[lab-measured] Ba5(PO4)3Cl (at 589 nm, hexagonal, along c): refractive index = 1.699
[lab-measured] HIO3 (at 1064 nm, greatest principal value, 293 K): refractive index = 1.951
[lab-measured] PbTe (film, IR): refractive index = 5.71
[lab-measured] InSb (long-wavelength electronic limit): refractive index = 3.96
[lab-measured] Ca2(HSiO4)(OH) (at 589 nm, α-dicalcium silicate hydrate, orthorhombic, greatest principal value): refractive index = 1.633
[lab-measured] Ba5(PO4)3Cl (P63/m, at 589 nm, alforsite, apatite type, synthetic, along c): refractive index = 1.694
[lab-measured] Ca3V10O28(H2O)17 (at 589 nm, pascoite, greatest principal value): refractive index = 1.825
[lab-measured] CdS (at 488 nm, in the basal plane): refractive index = 2.79
[lab-measured] LiTaO3 (at 700 nm, along c): refractive index = 2.1696
[lab-measured] SrCl2(H2O)2 (at 589 nm, least principal value): refractive index = 1.5942
[lab-measured] K3(UO2)2F7(H2O)2 (at 589 nm, least principal value): refractive index = 1.448
[lab-measured] K (at 589.3 nm, 298 K): refractive index = 0.068
[lab-measured] K4Fe(CN)6 (least principal value): refractive index = 1.585
[lab-measured] Al2O3 (R-3c, at 694 nm, in the basal plane, 300 K): refractive index = 1.763
[lab-measured] ZrSiO4 (at 589 nm, zircon, greatest principal value): refractive index = 1.985
[lab-measured] NH4H2PO4 (at 400 nm, relative to vacuum, along c, 298 K): refractive index = 1.4926
[lab-measured] Al2O3 (film, at 633 nm): refractive index = 1.65
[lab-measured] Al4(SO4)(OH)10(H2O)5 (at 589 nm, felsöbanyaite, along c): refractive index = 1.533
[lab-measured] Be3Al2Si6O18 (P6/mcc, at 589 nm, beryl, goshenite, low alkali, in the basal plane): refractive index = 1.568
[lab-measured] CaSnSi3O9(H2O)2 (Pnna, at 589 nm, stokesite, greatest principal value): refractive index = 1.619
[lab-measured] ZrSiO4 (zircon, average for white light, 273 K): refractive index = 1.9
[lab-measured] Ca(UO2)2(AsO4)2(H2O)8 (at 589 nm, uranospinite, along c): refractive index = 1.56
[lab-measured] Ca3Al2(SiO4)3 (at 671 nm, grossular, natural mineral): refractive index = 1.7428
[lab-measured] CaTiSiO5 (at 535 nm, titanite, least principal value): refractive index = 1.9278